{"formula": "Ge (acceptor, impurity ionisation energy, for Cd)", "source": "measured", "defect level above the valence band [eV]": 0.05}
{"formula": "GaAs (complex involving Si, tentative assignment, for Si complex)", "source": "measured", "defect level above the valence band [eV]": 0.1}
{"formula": "GaAs (acceptor, deep, for Cu)", "source": "measured", "defect level above the valence band [eV]": 0.37}
{"formula": "Ge (second level, for Au)", "source": "measured", "defect level above the valence band [eV]": 0.5}
{"formula": "ZnSe (single acceptor (0/-), for Ni)", "source": "measured", "defect level above the valence band [eV]": 1.85}
{"formula": "GaAs (film, hole trap H5, DLTS activation energy, Be-doped p-type layer in InGaAs/GaAs heterostructure, for threading dislocation)", "source": "measured", "defect level above the valence band [eV]": 0.88}
{"formula": "Si (double acceptor, for Zn, 298 K)", "source": "measured", "defect level above the valence band [eV]": 0.57}
{"formula": "Ge (acceptor, deep level, for Mn)", "source": "measured", "defect level above the valence band [eV]": 0.42}
{"formula": "Si (donor (0/+), for Cr-B pair)", "source": "measured", "defect level above the valence band [eV]": 0.28}
{"formula": "Ge (double acceptor, first ionisation level, for Fe)", "source": "measured", "defect level above the valence band [eV]": 0.34}
{"formula": "Si (acceptor, substitutional, ionization energy, for In)", "source": "measured", "defect level above the valence band [eV]": 0.16}
{"formula": "Si (double donor (+/++), interstitial, for V)", "source": "measured", "defect level above the valence band [eV]": 0.3}
{"formula": "Si (0/- transition, Pb centre at Si/SiO2 interface, for Si dangling bond)", "source": "measured", "defect level above the valence band [eV]": 0.84}
{"formula": "Ge (acceptor, for Cu)", "source": "measured", "defect level above the valence band [eV]": 0.039}
{"formula": "GaAs (single acceptor, for Cr)", "source": "measured", "defect level above the valence band [eV]": 0.79}
{"formula": "Si (acceptor, for Zn)", "source": "measured", "defect level above the valence band [eV]": 0.617}
{"formula": "Si (+/0 transition, 3 MeV proton irradiated, 400 K anneal, for divacancy)", "source": "measured", "defect level above the valence band [eV]": 0.186}
{"formula": "GaP (acceptor, thermal ionization energy, for Fe)", "source": "measured", "defect level above the valence band [eV]": 0.7}
{"formula": "Ge (acceptor, for B, 50 to 300 K)", "source": "measured", "defect level above the valence band [eV]": 0.0104}
{"formula": "Ge (acceptor, for Ag, 300 K)", "source": "measured", "defect level above the valence band [eV]": 0.13}
{"formula": "InSb (F-43m, acceptor, for Mg)", "source": "measured", "defect level above the valence band [eV]": 0.0099}
{"formula": "GaAs (acceptor (-/0), substitutional on cation site, for Cr)", "source": "measured", "defect level above the valence band [eV]": 0.74}
{"formula": "AgGaS2 (I-42d, acceptor, Fe3+, optical ionization energy, for Fe, 20 to 300 K)", "source": "measured", "defect level above the valence band [eV]": 0.5}
{"formula": "SiC (3C, acceptor, for Ga)", "source": "measured", "defect level above the valence band [eV]": 0.34}
{"formula": "Si (double acceptor, first level (0/-), for Zn)", "source": "measured", "defect level above the valence band [eV]": 0.31}
{"formula": "GaAs (H1, irradiation-induced, for As vacancy-As interstitial pair)", "source": "measured", "defect level above the valence band [eV]": 0.25}
{"formula": "ZnSe (acceptor (-/0), substitutional on cation site, for Cr)", "source": "measured", "defect level above the valence band [eV]": 2.1}
{"formula": "Si (donor, interstitial-substitutional pair, activation energy, for CrAu pair)", "source": "measured", "defect level above the valence band [eV]": 0.35}
{"formula": "SiC (P63mc, film, 4H, Fe3 level, hole trap, p-type epilayer, for Fe)", "source": "measured", "defect level above the valence band [eV]": 0.97}
{"formula": "Si (donor, interstitial, activation energy, for Mo)", "source": "measured", "defect level above the valence band [eV]": 0.28}
{"formula": "Si (level H132, fast-diffusing, for Hf)", "source": "measured", "defect level above the valence band [eV]": 0.26}
{"formula": "ZnSe (optical threshold, valence band to emptied Mn level, for Mn, 298 K)", "source": "measured", "defect level above the valence band [eV]": 0.65}